Values from experiment

NiSe1.05 (298 K) | experimental | formation enthalpy -18 kcal/mol
FeOCl (298 K) | experimental | formation enthalpy -98 kcal/mol
As2O3 (octahedral, 291 K) | experimental | formation enthalpy -154 kcal/mol
NaOH(H2O) (298.15 K) | experimental | formation enthalpy -176 kcal/mol
AgBr (298.15 K) | experimental | formation enthalpy -24 kcal/mol
UO3 (298 K) | experimental | formation enthalpy -288 kcal/mol
SmS (298 K) | experimental | formation enthalpy -103 kcal/mol
N2H5Cl (solid, 298 K) | experimental | formation enthalpy -47 kcal/mol
MoCl3 (298 K) | experimental | formation enthalpy -92 kcal/mol
Ga2O3 | experimental | formation enthalpy -256 kcal/mol
AmCl3 (298 K) | experimental | formation enthalpy -249 kcal/mol
AgNO3 (298 K) | experimental | formation enthalpy -30 kcal/mol
C (amorphous, relative to graphite, carbon from C2F4 hydrogenation, 298 K) | experimental | formation enthalpy 1.5 kcal/mol
FeCO3 (siderite) | experimental | formation enthalpy -177 kcal/mol
NaOH (298 K) | experimental | formation enthalpy -101 kcal/mol
UO2 (fluorite) | experimental | formation enthalpy -270 kcal/mol